Experimental results

- ZnO (E1, in the basal plane): zone-centre LO phonon (lab-measured) 589 cm⁻¹
- KBr: zone-centre LO phonon (lab-measured) 165 cm⁻¹
- InN (P63mc, film, wurtzite, A1, 300 K): zone-centre LO phonon (lab-measured) 587 cm⁻¹
- C (Fd-3m, diamond): zone-centre LO phonon (lab-measured) 1330 cm⁻¹
- InSb: zone-centre LO phonon (lab-measured) 190 cm⁻¹
- SiC (cubic, 298 K): zone-centre LO phonon (lab-measured) 972 cm⁻¹
- InN (F-43m, zincblende, 300 K): zone-centre LO phonon (lab-measured) 588 cm⁻¹
- InAs (F-43m, zinc blende, 300 K): zone-centre LO phonon (lab-measured) 239 cm⁻¹
- KCl: zone-centre LO phonon (lab-measured) 214 cm⁻¹
- InSb (cubic): zone-centre LO phonon (lab-measured) 197 cm⁻¹
- MgO (Fm-3m, B1 (NaCl), periclase, approximate value): zone-centre LO phonon (lab-measured) 720 cm⁻¹
- CaO: zone-centre LO phonon (lab-measured) 585 cm⁻¹
- InN (P63mc, film, wurtzite, A1; n-type sample, possibly plasmon-coupled): zone-centre LO phonon (lab-measured) 586 cm⁻¹
- GaAs (electron-irradiated, unannealed, 300 K): zone-centre LO phonon (lab-measured) 292 cm⁻¹
- CaF2: zone-centre LO phonon (lab-measured) 482 cm⁻¹
- PbS (298 K): zone-centre LO phonon (lab-measured) 212 cm⁻¹